Reported measurements

[measured] C (Fd-3m, film, diamond, P-doped, homoepitaxial on (001), 298 K): electron mobility = 350 cm²/(V s)
[measured] InAs (F-43m, film, 1e+16 carriers per cm³, zincblende, n-type, epitaxial film 24 um thick, 300 K): electron mobility = 20000 cm²/(V s)
[measured] Si (P-implanted layer, P concentration 1e20 cm-3, approximate, drift): electron mobility = 90 cm²/(V s)
[measured] ZnSe (1e+16 carriers per cm³, undoped, Zn-fired, average over range, Hall, 300 to 523 K): electron mobility = 260 cm²/(V s)
[measured] InP (F-43m, zinc blende, intrinsic or lightly doped, 300 K): electron mobility = 4600 cm²/(V s)
[measured] GaInO3 (film, 4e+20 carriers per cm³, Hall): electron mobility = 10 cm²/(V s)
[measured] ZnO (film, heavily Ga,In-codoped (3 wt% Ga2O3, 0.25 wt% In2O3 source), 198.0 nm thick, on glass, Hall, 298 K): electron mobility = 26 cm²/(V s)
[measured] ZnSe: electron mobility = 580 cm²/(V s)
[measured] ZnO (film, 8e+20 carriers per cm³, Al-doped, RF-sputtered on glass at room temperature, Hall): electron mobility = 14 cm²/(V s)
[measured] TiO2 (P42/mnm, rutile, deduced from Seebeck data, along a, 1260 K): electron mobility = 0.17 cm²/(V s)
[measured] ZnO (film, 5.7e+20 carriers per cm³, doped with 1.0% Al, pulsed laser deposited): electron mobility = 44 cm²/(V s)
[measured] GaN (Si-implanted layer, 200 keV, nominal dose 5e14 cm-2 at 800 C, annealed at 1350 C for 17 s, Hall, 298 K): electron mobility = 117 cm²/(V s)
[measured] GaAs (film, 2e+15 carriers per cm³, n-type epitaxial layer, 3 kG, carrier density at 300 K, Hall, 77 K): electron mobility = 50000 cm²/(V s)
[measured] GaN (1e+19 carriers per cm³, n-type, approximate, 298 K): electron mobility = 100 cm²/(V s)
[measured] Fe2TiO5 (1e+15 carriers per cm³, pseudobrookite, n-type, 298 K): electron mobility = 6.3 cm²/(V s)
[measured] InSb (representative value, 298 K): electron mobility = 76000 cm²/(V s)
[measured] Bi2Te3 (in the basal plane, 293 K): electron mobility = 1200 cm²/(V s)
[measured] Mg0.05Zn0.95O (film, 4.4e+19 carriers per cm³, Ga-doped (3 at.% Ga target), nominal target composition, sputtered on Si, contains metal/oxide nanoclusters, Hall, 298 K): electron mobility = 1.9 cm²/(V s)
[measured] ZnO (film, 3.8e+20 carriers per cm³, Al-doped, sputtered at 20 W, Hall, 298 K): electron mobility = 7.2 cm²/(V s)
[measured] GaAs (0.2 ohm cm, 300 K): electron mobility = 8500 cm²/(V s)
[measured] (Al0.12Ga0.88)2O3 (C2/m, film, 5.3e+17 carriers per cm³, β, n-type doped, grown by PAMBE at 600 °C): electron mobility = 11 cm²/(V s)
[measured] AlAs (highest experimental value, Hall, 77 K): electron mobility = 18 cm²/(V s)
[measured] ZnO (film, 1e+17 carriers per cm³, n-type, undoped, on SiC substrate, approximate value, Hall): electron mobility = 100 cm²/(V s)
[measured] SiC (R3m, 15R, n-type, nitrogen concentration about 6e16 cm-3, in the basal plane, Hall, 300 K): electron mobility = 500 cm²/(V s)
[measured] PbS (Fm-3m, rock-salt, high-purity, 300 K): electron mobility = 575 cm²/(V s)
[measured] CdP4: electron mobility = 150 cm²/(V s)
[measured] InSb (F-43m, zincblende, intrinsic, 300 K): electron mobility = 100000 cm²/(V s)
[measured] Ne (solid, zero field, near triple point): electron mobility = 600 cm²/(V s)
[measured] Ag (Hall, 298 K): electron mobility = 68 cm²/(V s)
[measured] SnO2 (film, 1.2e+15 carriers per cm³, 7.5% Mg-doped, n-type, 50 nm film, Hall): electron mobility = 55 cm²/(V s)
[measured] Ga2O3 (film, β, Sn- or Ge-doped (001) MBE films, approximate highest value): electron mobility = 26 cm²/(V s)
[measured] ZnO (film, 2.6e+18 carriers per cm³, n-type, epitaxial on sapphire, deposited at 750 C, in the basal plane, Hall, 300 K): electron mobility = 29 cm²/(V s)